Reported measurements

BN | measured | band gap 6.0 eV
CrSi2 (approximate value) | measured | band gap 0.3 eV
CuCl | measured | band gap 3.4 eV
PbS (direct, 77 K) | measured | band gap 0.31 eV